Laboratory data

| formula | optical gap [eV], measured |
|---|---|
| ZnSe (film, sputtered, 271 nm thick, ellipsometry) | 2.61 |
| Zn0.996Cd0.004O (P63mc, film, wurtzite, electrodeposited, annealed at 300 C, optical transmittance) | 3.35 |